Laboratory data

According to lab measurements, BaTiO3 (tetragonal, 298 K) has a piezoelectric coefficient d24 of 587 pC/N.